Reported measurements

CsNO3 (hexagonal, 298 K) | experimental | standard entropy 153.7 J/(mol K)
MnO2 (Braunstein, 298 K) | experimental | standard entropy 53 J/(mol K)
As2S3 (298 K) | experimental | standard entropy 169.6 J/(mol K)
Mn2O3 (orthorhombic, 298 K) | experimental | standard entropy 110.5 J/(mol K)
NiCl2 (298 K) | experimental | standard entropy 97.6 J/(mol K)
BiBr3 (298 K) | experimental | standard entropy 195 J/(mol K)
Mn (α, 298.15 K) | experimental | standard entropy 32.01 J/(mol K)
Ca2Mg5Si8O22(OH)2 (tremolite, 298.15 K) | experimental | standard entropy 550 J/(mol K)
I2 (orthorhombic, 298.15 K) | experimental | standard entropy 116.14 J/(mol K)
MgWO4 (monoclinic, 298 K) | experimental | standard entropy 101.2 J/(mol K)
AlO(OH) (diaspore, 298 K) | experimental | standard entropy 34.5 J/(mol K)
MgTi2O5 (298 K) | experimental | standard entropy 135.5 J/(mol K)
BeSO4(H2O)2 (298.15 K) | experimental | standard entropy 163.22 J/(mol K)
Li2CO3 (298 K) | experimental | standard entropy 90.4 J/(mol K)
Ta (298 K) | experimental | standard entropy 41.55 J/(mol K)
HgS (yellow, 298 K) | experimental | standard entropy 88.3 J/(mol K)